- Pb (polycrystal, annealed, commercial purity): Poisson's ratio (experimental) 0.44
- SiO2 (amorphous, quartz glass): Poisson's ratio (experimental) 0.15
- Au (Fm-3m, fcc, as drawn): Poisson's ratio (experimental) 0.42
- SiC: Poisson's ratio (experimental) 0.17
- RbI (Fm-3m, rock salt, Hill average of measured single-crystal constants, 300 K): Poisson's ratio (experimental) 0.298
- KMg3AlSi3O10(OH)2 (phlogopite, natural mineral, Aldan): Poisson's ratio (experimental) 0.29
- Au (293 K): Poisson's ratio (experimental) 0.44
- Y (P63/mmc, α, hcp): Poisson's ratio (experimental) 0.243